Experimental results

Q: What superconducting temperature has been measured for HgBa2CuO4 (Hg-1201, optimally doped)?
A: 94 K.

Task: give the experimental result for Ir0.1Zr0.9 (A3).
Answer: superconducting temperature 5.5 K

Task: give the experimental result for SrTiO3 (electron-doped or oxygen-deficient).
Answer: superconducting temperature 0.3 K

Q: What superconducting temperature has been measured for SmO0.85FeAs?
A: 52 K.

Task: give the experimental result for Nb0.2Mo0.8 (bcc).
Answer: superconducting temperature 0.095 K

Task: give the experimental result for TlBa1.5Sr0.5Ca2Cu3O9 (1223, oxygen content nominal).
Answer: superconducting temperature 124 K

Q: What superconducting temperature has been measured for Bi2Sr2Ca2Cu3O10 (2223, ideal formula)?
A: 110 K.

Q: What superconducting temperature has been measured for Re0.6W0.4 (P42/mnm, sigma)?
A: 4.9 K.

Task: give the experimental result for Hg0.9Re0.1Ba2Ca2Cu3O8 (film, 1223).
Answer: superconducting temperature 129 K

Q: What superconducting temperature has been measured for Nb3Si (Pm-3n, film, A15, metastable, sputtered, probably off-stoichiometric)?
A: 17.6 K.

Q: What superconducting temperature has been measured for Mo3Ge?
A: 1.43 K.

Q: What superconducting temperature has been measured for LaAl2?
A: 3.237 K.